Experimental results

Experiment gives Ti2(SO4)3 (R-3) a density of 2.8 g/cm³.
Experiment gives MoSi2 (293 K) a density of 6.2 g/cm³.